## RbCl (Fm-3m, rock salt, elastic)
Experimental results
Debye temperature: 161.5 K

## Si (Fd-3m, diamond, 297 K)
Experimental results
Debye temperature: 543 K

## W (cubic, elastic, 0 K)
Experimental results
Debye temperature: 384.39 K

## Au (elastic, 0 K)
Experimental results
Debye temperature: 162 K